Reported measurements

formula, source, unit cell
Fe23Zr6 (Fm-3m), lab-measured, a = 11.69 Å
CrMn3 (tP30), lab-measured, a = 8.88 Å
"Na3CaPSiO7 (clinophosinaite, natural, Yukspor specimen)", lab-measured, "a = 7.3 Å, b = 12.21 Å, c = 14.81 Å"
Ca4NdO(BO3)3, lab-measured, "a = 8.13 Å, b = 16.06 Å, c = 3.59 Å"